[experimental] LiI (298 K): heat capacity = 54 J/(mol K)
[experimental] TiO2 (I41/amd, anatase): heat capacity = 57 J/(mol K)
[experimental] Fe (Im-3m, α bcc, mean over 0-100 C, 273 to 373 K): heat capacity = 25 J/(mol K)
[experimental] Pb (average value for solid): heat capacity = 27 J/(mol K)
[experimental] Na2TeO4 (300 K): heat capacity = 139 J/(mol K)
[experimental] Zn (274 K): heat capacity = 25 J/(mol K)
[experimental] SnCl2 (orthorhombic, 298 K): heat capacity = 79 J/(mol K)
[experimental] Sm (293 K): heat capacity = 30 J/(mol K)
[experimental] Ag (99.9% pure, 293 K): heat capacity = 25 J/(mol K)
[experimental] Ag (fcc): heat capacity = 24 J/(mol K)
[experimental] Pd: heat capacity = 27 J/(mol K)
[experimental] Fe (bcc): heat capacity = 26 J/(mol K)